Experiments find that KHF2 (α, below the α-β transition at 196 °C, for H) has an activation energy of ionic conduction of 21.7 kcal/mol.
Experiment gives ZrNaH(PO4)2 (α, half-exchanged sodium form, interlayer spacing 7.3 A) an activation energy of ionic conduction of 18.6 kcal/mol.